Experimental results

composition & method & bulk modulus [GPa] \\
\hline
SiC (F-43m, 3C) & experiment & 218 \\